Laboratory data

## CaYb2O4 (Pnma, CaFe2O4 type, X-ray density)
Measured results
density: 7.97 g/cm³

## Pb9Sb8S21 (semseyite)
Measured results
density: 6.08 g/cm³